Values from experiment

- Co0.805Ni0.195 (for Co, 1436 to 1666 K): activation energy of diffusion (experimental) 275.9 kJ/mol
- AgCl (for Zn, 625 to 714 K): activation energy of diffusion (experimental) 97.6 kJ/mol
- Ta (Im-3m, bcc, for N): activation energy of diffusion (experimental) 158.5 kJ/mol
- GaAs (for Sn, 1100 to 1500 K): activation energy of diffusion (experimental) 241 kJ/mol
- Ca2Al2SiO7 (gehlenite, tracer, in CO2, for O, along a, 1273 to 1573 K): activation energy of diffusion (experimental) 300 kJ/mol
- CoO (representative literature value, for Co): activation energy of diffusion (experimental) 159 kJ/mol
- W (volume diffusion, low Th content, for Th, 1993 to 2523 K): activation energy of diffusion (experimental) 500 kJ/mol
- Zn0.986Ag0.014 (for Zn, in the basal plane, 593 to 688 K): activation energy of diffusion (experimental) 96.8 kJ/mol
- Co0.995Ni0.005 (polycrystal, contains 0.1-0.2 Mg, for Co): activation energy of diffusion (experimental) 287.6 kJ/mol
- Nb0.10Zr0.90 (polycrystal, for Zr, 1473 to 1773 K): activation energy of diffusion (experimental) 196.8 kJ/mol
- Al (polycrystal, for Zn, 673 to 837 K): activation energy of diffusion (experimental) 119.1 kJ/mol
- SiO2 (amorphous, molecular O2 diffusion, not network oxygen exchange, for O2): activation energy of diffusion (experimental) 113 kJ/mol
- Y (P63/mmc, α, hcp (A3), for Y, in the basal plane, 1173 to 1573 K): activation energy of diffusion (experimental) 280.9 kJ/mol
- Mo (polycrystal, for Nb, 1998 to 2453 K): activation energy of diffusion (experimental) 569.4 kJ/mol
- Cu0.79Sb0.21 (polycrystal, β, for Cu, 793 to 903 K): activation energy of diffusion (experimental) 43.8 kJ/mol
- Cu (self-diffusion, for Cu): activation energy of diffusion (experimental) 194 kJ/mol
- Ti0.794Mn0.206 (for Ti, 1073 to 1773 K): activation energy of diffusion (experimental) 196.4 kJ/mol
- (ZrO2)0.97(Y2O3)0.03 (tetragonal, lattice diffusion, near 1400 C, for Zr, 1673 K): activation energy of diffusion (experimental) 515 kJ/mol
- Zn0.9932Ag0.0068 (for Ag, along c, 593 to 688 K): activation energy of diffusion (experimental) 109.2 kJ/mol
- Y3Al5O12 (for O, 1463 to 1763 K): activation energy of diffusion (experimental) 315 kJ/mol
- Th (Im-3m, β (bcc), for O): activation energy of diffusion (experimental) 46 kJ/mol
- Na (polycrystal, for Ag, 298 to 351 K): activation energy of diffusion (experimental) 21.39 kJ/mol
- Ti (β, chemical diffusion, 90-95 at% Ti, for Co, 973 to 1123 K): activation energy of diffusion (experimental) 207.2 kJ/mol
- PbSe (5e+19 carriers per cm³, n-type, for Pb, 673 to 1073 K): activation energy of diffusion (experimental) 155 kJ/mol